Values from experiment

Tl (for Tl, along c) | measured | activation energy of diffusion 22.9 kcal/mol
CoO (Fm-3m, rock salt, in 0.21 atm O2, for O, 1448 to 1833 K) | measured | activation energy of diffusion 95 kcal/mol
Ar (solid, for Ar, 72 to 83 K) | measured | activation energy of diffusion 3.9 kcal/mol
Ti (α, for H, 773 to 1098 K) | measured | activation energy of diffusion 12.4 kcal/mol
Au (for Au) | measured | activation energy of diffusion 41.9 kcal/mol
V (chemical diffusion, for N, 333 to 2098 K) | measured | activation energy of diffusion 35.46 kcal/mol
Fe (Im-3m, bcc, interstitial diffusion, for C) | measured | activation energy of diffusion 20.9 kcal/mol
Ag0.5152Mg0.4848 (polycrystal, for Ag, 773 to 973 K) | measured | activation energy of diffusion 39.5 kcal/mol
Mo (Im-3m, bcc, low-temperature term of two-exponential fit, for Mo) | measured | activation energy of diffusion 104 kcal/mol
Au (interdiffusion, 0-8.77 at.% Ag, for Ag, 1079 to 1290 K) | measured | activation energy of diffusion 37 kcal/mol
Fe0.9956Ni0.0044 (14C tracer, for C, 773 to 1073 K) | measured | activation energy of diffusion 24.8 kcal/mol
Au (for Au) | measured | activation energy of diffusion 42 kcal/mol
Cu0.525Zn0.475 (Im-3m, β, A2 bcc, 47-48 at% Zn, disordered, for Cu, 770 to 1090 K) | measured | activation energy of diffusion 22 kcal/mol
Al (polycrystal, for Zn, 673 to 923 K) | measured | activation energy of diffusion 30.9 kcal/mol
Ge (for As) | measured | activation energy of diffusion 55.6 kcal/mol
Fe (polycrystal, γ, for Mn, 1193 to 1553 K) | measured | activation energy of diffusion 62.5 kcal/mol
Mg (chemical diffusion, for La, 813 to 871 K) | measured | activation energy of diffusion 24.4 kcal/mol
Zr (polycrystal, β, for U, 1173 to 1338 K) | measured | activation energy of diffusion 30.5 kcal/mol
Ge (for Ge, 1053 to 1203 K) | measured | activation energy of diffusion 73.5 kcal/mol
Pb (bulk self-diffusion, for Pb) | measured | activation energy of diffusion 24.2 kcal/mol
Fe0.98Ti0.02 (polycrystal, for Fe, 1273 to 1673 K) | measured | activation energy of diffusion 51.7 kcal/mol
Al (Fm-3m, fcc, for Al) | measured | activation energy of diffusion 34 kcal/mol
Al2O3 (polycrystal, for Al, 1943 to 2178 K) | measured | activation energy of diffusion 114 kcal/mol
Ti0.95Fe0.05 (β, chemical interdiffusion, for Fe, 1173 to 1573 K) | measured | activation energy of diffusion 45 kcal/mol
Ge (for Ge, 1039 to 1201 K) | measured | activation energy of diffusion 68.5 kcal/mol
Fe (with 0.004% Sn, for Fe, 1323 to 1623 K) | measured | activation energy of diffusion 68.4 kcal/mol
Al (polycrystal, for Pr, 793 to 903 K) | measured | activation energy of diffusion 23.87 kcal/mol
Ni (below Curie point, for D, 523 to 623 K) | measured | activation energy of diffusion 9.6 kcal/mol
KAlSi3O8 (orthoclase, for Ar) | measured | activation energy of diffusion 44 kcal/mol
Ti (polycrystal, β, 99.24% pure, for Cr, 1273 to 1473 K) | measured | activation energy of diffusion 35.3 kcal/mol
Pt0.745Cu0.255 (for Cu, 1371 to 1658 K) | measured | activation energy of diffusion 64.4 kcal/mol
KMg3AlSi3O10(OH)2 (phlogopite, for Ar) | measured | activation energy of diffusion 48 kcal/mol